Laboratory data

Experiment gives PbCl2 (cotunnite) a unit cell of c = 4.51 Å. Experiment gives Mg3Si4O10(OH)2 (talc 1Tc, triclinic cell) a unit cell of a = 5.293 Å, b = 9.179 Å, c = 9.496 Å. Experiment gives BeTe (F-43m, zincblende (B3)) a unit cell of a = 5.58 Å. Experiment gives Mg24Dy5 (β, cubic, precipitate in aged Mg-Dy alloy) a unit cell of a = 11.246 Å. Experiments find that Pr12B11O31F7 (triclinic) has a unit cell of a = 7.635 Å, b = 7.671 Å, c = 13.718 Å. Experiment gives Ga (A11 orthorhombic, 293 K) a unit cell of b = 4.52 Å, c = 7.66 Å. Experiment gives Cu2MnSn (Fm-3m, L21, 298 K) a unit cell of a = 6.173 Å. Experiments find that Al4(OH)8Si4O10(H2O)4 (halloysite (endellite)) has a unit cell of a = 5.118 Å, c = 10.03 Å. Experiments find that Co4Al2(OH)12CO3 (powder, hydrotalcite type, hydrated, interlayer water content not stated; aged coprecipitate) has a unit cell of a = 3.052 Å, c = 22.144 Å. Experiments find that Na0.46WO3 (Pm-3m, cubic perovskite) has a unit cell of a = 3.825 Å. Experiments find that LiAlPO4F (amblygonite) has a unit cell of a = 5.19 Å, b = 7.12 Å, c = 5.04 Å. Experiment gives Fe3Th (PuNi3 type) a unit cell of a = 5.22 Å.